composition	linear thermal expansion coefficient (measured) [10⁻⁶/K]
CrSi2 (293 to 1043 K)	11.3